composition, source, unit cell
"VC0.74 (basic B1 lattice constant, slowly annealed from 1620 K to 300 K)", experimental, a = 4.131 Å
"Hg2.82AsF6 (I41/amd, 298 K)", experimental, "a = 7.538 Å, c = 12.339 Å"
LiVSe2 (1T), experimental, "a = 3.58 Å, c = 6.36 Å"
"AlPd (P213, FeSi type (B20), high-temperature phase)", experimental, a = 4.867 Å
"Al71.45Si7.64Cr20.91 (ε'-(Al,Si)4Cr, orthorhombic)", experimental, "a = 34.477 Å, b = 20.098 Å, c = 12.467 Å"
"BaFe12O19 (powder, combustion-synthesised fine powder, MH fuel)", experimental, "a = 5.92 Å, c = 23.24 Å"
"Pd3(PS4)2 (P-3m1, trigonal)", experimental, "a = 6.836 Å, c = 7.239 Å"
NaCa2Al5Si5O20(H2O)6 (thomsonite), experimental, "a = 13.07 Å, b = 13.09 Å, c = 13.25 Å"